Experimental results

- Ba0.75Sr0.25Fe12O19: Curie temperature (measured) 713 K
- La0.7Sr0.25Bi0.05MnO3: Curie temperature (measured) 342 K
- CdCr2S4 (Fd-3m, spinel): Curie temperature (measured) 85 K
- La0.85K0.15MnO3 (perovskite): Curie temperature (measured) 309.7 K
- Pr0.5Sr0.5MnO3 (film, epitaxial on LaAlO3 (100)): Curie temperature (measured) 260 K
- GdFe3 (crystalline compound): Curie temperature (measured) 728 K
- Yb2Fe17 (P63/mmc, Th2Ni17 type): Curie temperature (measured) 280 K
- Ca2CrReO6 (P21/c): Curie temperature (measured) 360 K
- Eu1.45Y0.45Ca1.1Fe3.9Si0.6Ge0.5O12 (Ia-3d, film, garnet): Curie temperature (measured) 466 K
- HoPt2 (approximate): Curie temperature (measured) 9 K
- Bi2FeMnO6 (film, epitaxial film, possibly strain-affected): Curie temperature (measured) 440 K
- Co5La: Curie temperature (measured) 834 K
- ErNi2B2C (11B-enriched, weak ferromagnetic transition within spin-density-wave state, on heating, approximate): Curie temperature (measured) 2.6 K
- Li0.5CuFe4.5O8 (quenched): Curie temperature (measured) 809 K
- Lu3Fe5O12 (garnet, approximate literature value): Curie temperature (measured) 550 K
- ErNiBC (polycrystal, LuNiBC type, sample not single phase): Curie temperature (measured) 4.7 K
- Fe3O4 (ferrimagnetic ordering): Curie temperature (measured) 860 K
- HoN (approximate value): Curie temperature (measured) 20 K
- SmFe4Sb12 (polycrystal, filled skutterudite, Sm filling about 0.95, high-pressure synthesis): Curie temperature (measured) 43 K
- Pt0.95Co0.05 (polycrystal, magnetic ordering temperature, approximate): Curie temperature (measured) 96 K
- EuErCuS3 (Pnma, Eu2CuS3 type): Curie temperature (measured) 5 K
- Mn2VAl (Fm-3m, L21): Curie temperature (measured) 760 K
- Ni75Al12Fe13 (powder, disordered fcc γ, disordered by ball milling, approximate, extrapolated from lower-temperature magnetisation at 2 kOe): Curie temperature (measured) 550 K
- Fe79P13B8 (amorphous, splat-cooled foil, nominal composition): Curie temperature (measured) 616 K
- MnSi (crystalline): Curie temperature (measured) 30 K
- Ni1.96Co0.04Mn1.4In0.6 (polycrystal, austenite, austenite phase, transforms to martensite on cooling): Curie temperature (measured) 354 K
- Sr2CrOsO6 (double perovskite, ferrimagnetic, approximate): Curie temperature (measured) 725 K
- Co56B32C12 (amorphous): Curie temperature (measured) 143 K
- Tb (helimagnetic to ferromagnetic transition): Curie temperature (measured) 220 K
- K5V3F14: Curie temperature (measured) 18 K
- RbNiF3 (hexagonal, ferrimagnet): Curie temperature (measured) 139 K
- Mn0.08Ga0.92As (F-43m, zinc blende, optimal Mn doping, p-type): Curie temperature (measured) 170 K